Reported measurements

composition, source, refractive index
"Pb0.814La0.124Ti0.6Zr0.4O3 (at 633 nm, in the basal plane)", experimental, 2.55
"BeSO4(H2O)4 (at 589 nm, along c)", experimental, 1.4395
"Au (film, at 650 nm, vacuum-deposited thin film)", experimental, 0.142
"Pb(UO2)4(PO4)2(OH)4(H2O)7 (at 589 nm, renardite, middle principal value)", experimental, 1.736
"ZnGeP2 (I-42d, at 640 nm, along c)", experimental, 3.5802
"PbMoO4 (at 1083 nm, along c, 292.65 K)", experimental, 2.2027
"ZnO (powder, pigment, visible)", experimental, 2.01
"Ca(H2PO4)2 (at 589 nm, triclinic, least principal value)", experimental, 1.547
"KBF4 (at 589 nm, avogadrite, middle principal value)", experimental, 1.3245
"SiO2 (amorphous, film, visible)", experimental, 1.485
"K2UO2(SO4)2(H2O)2 (at 580 nm, greatest principal value, 298 K)", experimental, 1.5705
"KAlSi2O6 (at 589 nm, leucite, tetragonal, mean refractive index of birefringent crystal)", experimental, 1.51